Some typical values of the band gap are 1.58 eV for Re6Se8Cl2 and 3.67 eV for Pb2NbO2(SeO3)2Cl.